Laboratory data

Si (interstitial diffusion, for Co, 973 to 1373 K) | measured | activation energy of diffusion 0.37 eV